As measured, Pb (Fm-3m, fcc, 293 K) is found to have a heat capacity of 27 J/(mol K).

Pb (273 K) was studied experimentally, and its heat capacity equals 27 J/(mol K).

As measured, Sb2O3 (298 K) is found to have a heat capacity of 101 J/(mol K).

Sn (β) was studied experimentally, and its heat capacity equals 27 J/(mol K).